Experimental results

Experiment gives Cs3TbF7 (for Tb) an effective paramagnetic moment of 7.4 μB.

Experiment gives Ba4Ir3O10 (monoclinic, for Ir, along b, 100 to 350 K) an effective paramagnetic moment of 0.8 μB.

Experiment gives CrTe (for Cr, 590 to 890 K) an effective paramagnetic moment of 3.9 μB.

Experiments find that VCl2 (from Curie-Weiss fit with large Weiss constant, for V) has an effective paramagnetic moment of 4.15 μB.

Experiments find that UGe2 (orthorhombic, Curie-Weiss fit above 450 K, for U, along [001], 450 to 800 K) has an effective paramagnetic moment of 3.4 μB.

Experiments find that Dy2(SO4)3(H2O)8 (for Dy) has an effective paramagnetic moment of 10.5 μB.

Experiments find that NdIr4B4 (P42/n, NdCo4B4 type, for Nd) has an effective paramagnetic moment of 3.78 μB.

Experiment gives ErCo2Ge2 (I4/mmm, for Er) an effective paramagnetic moment of 7.6 μB.